Reported measurements

MgSiO3 (ceramic, 3.2% porosity, 800 K) was studied experimentally, and its thermal conductivity equals 3.5 W/(m K).

Si3N4 (ceramic, sintered, density 3.1 g/cm3, 1260 K) was studied experimentally, and its thermal conductivity equals 12 W/(m K).

Ti (mean over 0-100 C, 273 to 373 K) was studied experimentally, and its thermal conductivity equals 21.6 W/(m K).

Zn (473 K) was studied experimentally, and its thermal conductivity equals 106 W/(m K).

As measured, Fe (1273 K) is found to have a thermal conductivity of 29 W/(m K).

ThO2 (sample density 9.11 g/cm3, 600 K) was studied experimentally, and its thermal conductivity equals 6.6 W/(m K).

NaBr (polycrystal, pressed at 8,000 atm, 83 K) was studied experimentally, and its thermal conductivity equals 5 W/(m K).

As measured, Zn is found to have a thermal conductivity of 119.5 W/(m K).

As measured, Si3N4 (ceramic, sintered, typical value, 873 K) is found to have a thermal conductivity of 18 W/(m K).

As measured, SiC (ceramic, structural ceramic) is found to have a thermal conductivity of 92 W/(m K).

As measured, CaO (zero porosity, 1273 K) is found to have a thermal conductivity of 7.8 W/(m K).

As measured, SiO2 (α-quartz, along a, 500 K) is found to have a thermal conductivity of 3.9 W/(m K).

As measured, ZrAl3 is found to have a thermal conductivity of 41.8 W/(m K).

As measured, SiC (ceramic, hot-pressed, typical value, 298 K) is found to have a thermal conductivity of 80 W/(m K).

As measured, C (Fd-3m, diamond, type Ia) is found to have a thermal conductivity of 900 W/(m K).

As measured, Ti3Si0.5Ge0.5C2 (298 K) is found to have a thermal conductivity of 39 W/(m K).

ThO2 (ceramic, corrected to zero porosity, 1473 K) was studied experimentally, and its thermal conductivity equals 2.507 W/(m K).

Ta (1273 K) was studied experimentally, and its thermal conductivity equals 62.8 W/(m K).

Sb2Te3 (film, 7.7e+19 carriers per cm³, stoichiometric thin film, total, 298 K) was studied experimentally, and its thermal conductivity equals 0.17 W/(m K).

Mg (P63/mmc, hcp, 373 K) was studied experimentally, and its thermal conductivity equals 148.89 W/(m K).

As measured, Al2O3 (ceramic, commercial sintered ceramic) is found to have a thermal conductivity of 28 W/(m K).

SiO2 (crystalline silica, polymorph not named, along c, 298 K) was studied experimentally, and its thermal conductivity equals 10.7 W/(m K).

As measured, La2Zr2O7 (pyrochlore, 1723 K) is found to have a thermal conductivity of 1.15 W/(m K).

Mg2Al4Si5O18 (ceramic, cordierite) was studied experimentally, and its thermal conductivity equals 1.9 W/(m K).